Measured properties

Task: give the experimental result for Tl2Ba2CuO6 (polycrystal, 2201, oxygen-variable, furnace cooled in air from 860 C).
Answer: unit cell a = 5.454 Å, b = 5.503 Å, c = 23.24 Å

Q: What unit cell has been measured for ZrO2 (Fm-3m, powder, cubic, in oxidized Zr(Cr0.4Fe0.6)2 powder, 298 K)?
A: a = 5.101 Å.

Task: give the experimental result for CuHgSBr (orthorhombic, high-temperature, halved b-axis, 358 K).
Answer: unit cell a = 10.092 Å, b = 9.184 Å, c = 4.138 Å

Task: give the experimental result for Mn2Sn (P63/mmc, filled NiAs (B8) type, Sn-saturated at 450 C, off-stoichiometric).
Answer: unit cell a = 4.351 Å, c = 5.497 Å

Q: What unit cell has been measured for CaAu2Si2 (I4/mmm, ThCr2Si2 type)?
A: a = 4.32 Å, c = 10.02 Å.

Q: What unit cell has been measured for Zn4NiTeO8 (cubic)?
A: a = 8.536 Å.

Task: give the experimental result for Rb2NpF7 (K2NbF7 type).
Answer: unit cell a = 6.26 Å, b = 13.42 Å, c = 8.9 Å

Task: give the experimental result for CuMgAs (P4/nmm, Cu2Sb type).
Answer: unit cell a = 3.96 Å, c = 6.23 Å

Task: give the experimental result for Nb4N3 (γ, tetragonal distorted B1, N-poor boundary, nominal formula).
Answer: unit cell a = 4.385 Å, c = 4.31 Å

Task: give the experimental result for TlCaBa2Cu2O7 (P4/mmm, ceramic, 1122, tetragonal, 298 K).
Answer: unit cell a = 3.85 Å, c = 12.728 Å

Q: What unit cell has been measured for MoB (β, CrB type)?
A: a = 3.151 Å, b = 8.47 Å, c = 3.082 Å.

Q: What unit cell has been measured for PbNb2O6 (R3m, changbaiite)?
A: a = 10.499 Å, c = 11.553 Å.